Experimental results

compound, source, microindentation hardness [GPa]
"CdSiP2 (I-42d, chalcopyrite)", experimental, 10
SiB6 (orthorhombic), experimental, 19
Yb2Si2O7 (bulk material), experimental, 7.3
"Zn (film, electroplated coating material)", experimental, 0.68